Values from experiment

When CuS (F-43m, film, zincblende) is measured, the unit cell is a = 5.387 Å.
When PrMg3 is measured, the unit cell is a = 7.388 Å.
When As (R-3m, α (A7), hexagonal axes) is measured, the unit cell is a = 3.76 Å, c = 10.55 Å.
When Ag2F (P-3m1, trigonal (C6)) is measured, the unit cell is a = 3.002 Å, c = 5.701 Å.
When Ce (P63/mmc, hcp, 298 K) is measured, the unit cell is a = 3.65 Å.
Researchers measured Mg3Sb2 (P-3m1, La2O3 type (D5_2)) and found that its unit cell is a = 4.57 Å, c = 7.23 Å.
When TaS3 (monoclinic) is measured, the unit cell is a = 9.515 Å, b = 3.341 Å, c = 14.912 Å.
Researchers measured Mn3Ge (D0_22, composition Mn3.4Ge, fct subcell, half the D0_22 c axis) and found that its unit cell is c = 3.631 Å.
When Pb14As6S23 (jordanite) is measured, the unit cell is a = 8.918 Å, b = 31.899 Å, c = 8.462 Å.
Researchers measured SnEr3C (Pm-3m, cubic antiperovskite) and found that its unit cell is a = 4.806 Å.
When PbSnF4 (P4/nmm, tetragonal) is measured, the unit cell is a = 4.22 Å, c = 11.415 Å.
When Y(OH)3 (hexagonal) is measured, the unit cell is a = 6.245 Å, c = 3.53 Å.
When K4Sn2Se6 (triclinic) is measured, the unit cell is c = 6.951 Å.
When Be(PO3)2 (III (high-temperature form)) is measured, the unit cell is a = 9.968 Å, b = 10.08 Å, c = 8.692 Å.
Researchers measured CsTmP4O12(H2O)6 and found that its unit cell is a = 8.645 Å, b = 12.332 Å, c = 15.06 Å.
Researchers measured ReF6 (cubic) and found that its unit cell is a = 6.26 Å.
When H (Fm-3m, fcc, solid hydrogen below -271.9 C) is measured, the unit cell is a = 5.338 Å.
When LaVO3 (pseudocubic doubled cell, Z = 8, 293 K) is measured, the unit cell is a = 7.851 Å.
When TmOsB2 (orthorhombic LuRuB2 type) is measured, the unit cell is a = 5.817 Å, b = 5.258 Å, c = 6.328 Å.
When LuSi (TlI type) is measured, the unit cell is a = 4.15 Å, b = 10.24 Å, c = 3.75 Å.
When LaAlO3 (rhombohedrally distorted perovskite, pseudo-cubic cell) is measured, the unit cell is a = 3.79 Å.
Researchers measured PbS (Fm-3m, galena) and found that its unit cell is a = 5.934 Å.
When CeCo3B2 (P6/mmm, 298 K) is measured, the unit cell is c = 3.038 Å.
Researchers measured PCl5 (P4/n, tetragonal) and found that its unit cell is c = 7.44 Å.